Reported measurements

In the laboratory, MnBr2 (P-3m1, powder, CdI2 type, c of tripled three-layer cell) shows a unit cell of c = 18.813 Å.